formula & method & shear modulus [GPa] \\
\hline
Sm0.58Y0.42S (Fm-3m, polycrystal, NaCl type) & experiment & 50.36 \\
Zn (polycrystal, rolled, 298 K) & experiment & 31 \\
Fe80B20 (amorphous) & experiment & 65 \\
Ba2DyAlO5 (ceramic) & experiment & 44.8 \\
Au (1043 K) & experiment & 14.51 \\
Ti (low reliability) & experiment & 39.8 \\
Al2O3 (ceramic, 99.8% alumina, sintered, not fully dense) & experiment & 145 \\
Co & experiment & 76 \\
Mg & experiment & 18 \\
AgCl0.195Br0.805 (Fm-3m, rock salt, Hill average of single-crystal constants, 298 K) & experiment & 8.61 \\
U (Cmcm, A20) & experiment & 70.61 \\
W (drawn) & experiment & 148 \\
Fe0.9934V0.0066 (minor C, Si, Mn, 0.27% Ni impurities, 298 K) & experiment & 82.38 \\
MgSiO3 (ilmenite, VRH aggregate from single-crystal moduli, 298 K) & experiment & 132 \\
Zn (polycrystal, hexagonal) & experiment & 36.3 \\
Zn4Si2O7(OH)2(H2O) (Imm2, hemimorphite, Voigt-Reuss-Hill average from single-crystal moduli, 298 K) & experiment & 27 \\